Experimental results

- PbTe (Fm-3m, NaCl type, diffraction, 298 K): Debye temperature (experimental) 127 K
- FeSi: Debye temperature (experimental) 520 K
- Rb8Sn44 (type-I clathrate, diffraction): Debye temperature (experimental) 152 K
- Bi (low-temperature limit where available, calorimetric): Debye temperature (experimental) 119 K
- Dy (α′, at 0 K, calorimetric): Debye temperature (experimental) 192 K
- Bi (from compressibility, density and Poisson's ratio, isotropic, elastic): Debye temperature (experimental) 111 K
- Al2O3 (R-3c, α-Al2O3 (trigonal), from Hill average moduli, elastic, 300 K): Debye temperature (experimental) 1035 K
- Na (Im-3m, bcc, calorimetric): Debye temperature (experimental) 153 K
- HgSe (F-43m, zinc blende, elastic): Debye temperature (experimental) 152 K
- V (cubic, elastic, 0 K): Debye temperature (experimental) 399.19 K
- W (bcc): Debye temperature (experimental) 390 K
- MgAl2O4 (elastic, 700 K): Debye temperature (experimental) 845 K
- La (α): Debye temperature (experimental) 152 K
- AgBr (from measurements near half the Debye temperature): Debye temperature (experimental) 140 K
- NaBr (Fm-3m, NaCl structure, from Debye-Waller factors, diffraction, 298 K): Debye temperature (experimental) 202 K
- Fe (Im-3m, α, calorimetric): Debye temperature (experimental) 460 K
- Hf (mostly from very low temperature heat capacity, calorimetric): Debye temperature (experimental) 252 K
- BaSi2: Debye temperature (experimental) 260 K
- Be (α, cph, 298 K): Debye temperature (experimental) 1031 K
- Ne (solid, calorimetric): Debye temperature (experimental) 75 K
- BaSnO3 (cubic, calorimetric): Debye temperature (experimental) 497 K
- Sn (semiconducting): Debye temperature (experimental) 212 K
- Ba (low temperature limit): Debye temperature (experimental) 110 K
- Ho (approximate): Debye temperature (experimental) 175 K
- SiO2 (P42/mnm, stishovite, 298 K): Debye temperature (experimental) 1152 K
- SiC: Debye temperature (experimental) 1079 K
- CuAlTe2 (I-42d, chalcopyrite): Debye temperature (experimental) 303 K
- CuGaTe2 (I-42d, chalcopyrite, 0 K value, calorimetric): Debye temperature (experimental) 226 K
- Sc (α, at 0 K, calorimetric): Debye temperature (experimental) 345.3 K
- Ag (representative value): Debye temperature (experimental) 215 K
- Pd77.5Si16.5Cu6 (amorphous, metallic glass, calorimetric): Debye temperature (experimental) 252 K
- Cs (determined at low temperature): Debye temperature (experimental) 40 K